Sn1.15S (film, herzenbergite, made at 250 C, Pbnm setting) by measurement -> unit cell a = 4.324 Å, b = 11.231 Å, c = 3.984 Å
Mg2Al4Si5O18 (cordierite) by measurement -> unit cell a = 17.079 Å, b = 9.73 Å, c = 9.356 Å
LiI (Fm-3m, rock salt) by measurement -> unit cell a = 6 Å
Sm2.2S2.6As0.4 (film) by measurement -> unit cell a = 8.51 Å